Values from experiment

| composition | density [g/cm³], experimental |
|---|---|
| Mg0.8Fe0.2SiO3 (bronzite) | 3.354 |
| KAl4(AsO4)3(OH)4(H2O)6.5 (alumopharmacosiderite) | 2.68 |